Reported measurements

Q: What density has been measured for Cu (fcc, 293 K)?
A: 8.92 g/cm³.

Task: give the experimental result for AlCl3 (C2/m, D015).
Answer: density 2.44 g/cm³

Q: What density has been measured for VOCl (Pmmn, TiOCl type, calculated from lattice constants)?
A: 3.45 g/cm³.

Task: give the experimental result for Ca4Pb6Si6O21Cl2 (nasonite).
Answer: density 5.55 g/cm³

Task: give the experimental result for V2O5 (α).
Answer: density 3.4 g/cm³

Task: give the experimental result for KMg3AlSi3O10(OH)2 (phlogopite, natural mineral, Aldan).
Answer: density 2.82 g/cm³

Q: What density has been measured for CsBa2SnS4Cl (α, monoclinic)?
A: 4.182 g/cm³.

Task: give the experimental result for FeWO4 (ferberite, 298 K).
Answer: density 7.51 g/cm³

Task: give the experimental result for Yb2S3 (cubic).
Answer: density 6.04 g/cm³

Task: give the experimental result for Li (Im-3m, bcc, 273 K).
Answer: density 0.54 g/cm³

Task: give the experimental result for Na2CO3 (293 K).
Answer: density 2.48 g/cm³

Task: give the experimental result for Mg2CO3(OH)2(H2O)3 (artinite, 295.2 K).
Answer: density 2.013 g/cm³

Task: give the experimental result for PbMoO4 (wulfenite, calculated from X-ray cell).
Answer: density 6.815 g/cm³

Q: What density has been measured for TiBr4?
A: 3.42 g/cm³.

Task: give the experimental result for U (Im-3m, γ, bcc, high-temperature phase, stable above 1049 K).
Answer: density 18.06 g/cm³

Q: What density has been measured for H2O (ice I, 263 K)?
A: 0.9187 g/cm³.

Q: What density has been measured for NaF (Fm-3m, NaCl structure, 295 K)?
A: 2.8045 g/cm³.

Task: give the experimental result for CoF2(H2O)4 (rhombic).
Answer: density 2.192 g/cm³

Q: What density has been measured for Bi0.9Ho0.1FeO3 (ceramic, rhombohedral perovskite, X-ray density, nominal composition)?
A: 8.31 g/cm³.

Q: What density has been measured for NiO (bunsenite, synthetic)?
A: 6.7 g/cm³.

Q: What density has been measured for K2Mg(SO4)2(H2O)4 (leonite, 293 K)?
A: 2.201 g/cm³.

Q: What density has been measured for NaSn4(PO4)3 (R3c, calculated from X-ray cell)?
A: 4.099 g/cm³.

Task: give the experimental result for Mg2SiO4 (ceramic, forsterite, true density).
Answer: density 3.22 g/cm³

Task: give the experimental result for Pb5Sb4S11 (boulangerite, typical value for natural mineral).
Answer: density 6 g/cm³

Task: give the experimental result for La4Ge3Se6S6 (rhombohedral, calculated from X-ray cell).
Answer: density 5.078 g/cm³

Q: What density has been measured for Ag0.949Pd0.051 (polycrystal, annealed)?
A: 10.5 g/cm³.

Q: What density has been measured for Nd6Ga3.33Se14 (hexagonal Ce6Al3.33S14 type)?
A: 6.43 g/cm³.

Q: What density has been measured for Mg3ClB7O13 (boracite, orthorhombic, printed as specific gravity)?
A: 2.95 g/cm³.

Task: give the experimental result for TlCl (Pm-3m).
Answer: density 7.0183 g/cm³

Q: What density has been measured for Mn3Al2Si3O12 (Ia-3d, spessartite garnet, from specific gravity)?
A: 4.15 g/cm³.

Task: give the experimental result for Cu5Ge0.5S4 (calvertite, cubic, calculated from X-ray cell).
Answer: density 5.239 g/cm³

Task: give the experimental result for Na0.44Ca0.56Al1.56Si2.44O8 (plagioclase).
Answer: density 2.69 g/cm³